Reported measurements

formula, source, shear modulus [GPa]
"Cu (polycrystal, fcc, annealed bar)", experimental, 44.1
"Ca (Fm-3m, fcc)", experimental, 7.35
Cu (0 K), experimental, 49.8
"Pt (cubic, 298 K)", experimental, 63.12
"H2O (P63/mmc, polycrystal, ice Ih, adiabatic, isotropic average of single-crystal elastic data, 257 K)", experimental, 3.52
"Sm0.91Y0.09S (Fm-3m, NaCl type, along [110])", experimental, 38.38
"KMgF3 (Pm-3m, cubic perovskite, Hill average of single-crystal elastic constants, 298 K)", experimental, 48.86
NaBr, experimental, 11.6
"Cu (polycrystal, commercially pure C1100, O60 temper, 293 K)", experimental, 44
Sm2SrAl2O7, experimental, 109.1
"Mo (relaxed, resolved along <111> on {110}, {211} or {321})", experimental, 138.7
"Mg2SiO4 (spinel, VRH aggregate from single-crystal moduli, 298 K)", experimental, 119
"B2O3 (amorphous, glass, listed for glass transition range)", experimental, 6.8
"Y3Al5O12 (Ia-3d, garnet)", experimental, 113
"Ta4AlC3 (β, 413 MAX phase)", experimental, 132
"KBr (Hill average of single-crystal elastic constants, 298 K)", experimental, 7.9